Q: What static permittivity has been measured for GaAs (F-43m, zinc blende, 300 K)?
A: 13.

Task: give the experimental result for BaLa4Ti4O15 (ceramic, microwave).
Answer: static permittivity 46

Q: What static permittivity has been measured for SiC (P63mc, 4H, 100 kHz to 1 MHz, along c, 298 K)?
A: 10.

Task: give the experimental result for CuPbAsS3 (seligmannite, at 2 GHz, 295 K).
Answer: static permittivity 40

Task: give the experimental result for Bi2(Zn0.3333Ta0.6667)2O7 (ceramic, microwave frequency).
Answer: static permittivity 52

Q: What static permittivity has been measured for BiFeO3 (film, approximate)?
A: 100.

Task: give the experimental result for Al2O3 (integrated-circuit substrate material).
Answer: static permittivity 10

Task: give the experimental result for BaTiO3 (tetragonal 4mm, in the basal plane).
Answer: static permittivity 2300